Reported measurements

composition & method & diffusion prefactor D0 [cm²/s] \\
\hline
Si (intrinsic Si, singly negative vacancy component, for As) & experiment & 12 \\
GaAs (for Fe) & experiment & 0.12 \\
Cu0.67Be0.33 (β, intrinsic diffusion, about 33 at% Be, for Cu) & experiment & 0.045 \\
TaC (for W, 2403 to 2573 K) & experiment & 19.2 \\
U (Im-3m, γ, for Co) & experiment & 0.00035 \\
CoCr2O4 (spinel, for Cr) & experiment & 300 \\
Ni0.7944Mo0.2056 (for Co, 1323 to 1523 K) & experiment & 0.0044 \\
Ni (fcc, for D, 670 to 1280 K) & experiment & 0.00527 \\
U (Im-3m, gamma (bcc), for U) & experiment & 0.0012 \\
Co (for Zn, 1081 to 1396 K) & experiment & 0.12 \\
Ag (vacancy-assisted, for Ag, 1073 K) & experiment & 0.4 \\
Li (polycrystal, for Sn, 381 to 447 K) & experiment & 0.62 \\
NiO (in air, for Ni, 1273 to 1743 K) & experiment & 0.0018 \\
Pd (fcc, for D, 218 to 333 K) & experiment & 0.0017 \\
Pb0.95Tl0.05 (for Pb, 480 to 596 K) & experiment & 1.108 \\
Be (P63/mmc, hcp, for Be, in the basal plane) & experiment & 0.52 \\
Cu (for Ni, 968 to 1334 K) & experiment & 3.8 \\
W (for Mo, 2273 to 2673 K) & experiment & 0.05 \\
Zr0.902Nb0.098 (for Zr, 1173 to 1473 K) & experiment & 0.0004 \\
Al (dilute, for Cu) & experiment & 0.65 \\
Al2O3 (polycrystal, α, for Al, 1943 to 2178 K) & experiment & 28 \\
Mo0.75W0.25 (for Mo, 1973 to 2573 K) & experiment & 62 \\
InSb (for Cd) & experiment & 0.00013 \\
Fe (bcc, for C) & experiment & 0.008 \\